Values from experiment

H2O (P63/mmc, ice Ih, 257 K) was studied experimentally, and its Poisson's ratio equals 0.33.
As measured, Si3N4 (ceramic, hot pressed with sintering additives, 99-100% dense) is found to have a Poisson's ratio of 0.27.
As measured, BC2N (polycrystal, cubic, nanocrystalline) is found to have a Poisson's ratio of 0.15.
As measured, U0.8Pu0.2O2 (ceramic, from measured shear and Young's moduli, slightly oxygen-deficient) is found to have a Poisson's ratio of 0.28.
Be (298 K) was studied experimentally, and its Poisson's ratio equals 0.056.
As measured, Nb (isotropic mean value) is found to have a Poisson's ratio of 0.39.
SiC (ceramic, sintered, high density plate) was studied experimentally, and its Poisson's ratio equals 0.16.
As measured, Hf (P63/mmc, hcp) is found to have a Poisson's ratio of 0.3.
Zn (polycrystal, textured rolled sheet, 2.27 mm thick, along sheet normal) was studied experimentally, and its Poisson's ratio equals 0.32.
SiO2 (polycrystal, α-quartz, quasi-isotropic average) was studied experimentally, and its Poisson's ratio equals 0.08.
KBr (polycrystal, 298 K) was studied experimentally, and its Poisson's ratio equals 0.28.
MgF2 (P42/mnm) was studied experimentally, and its Poisson's ratio equals 0.27.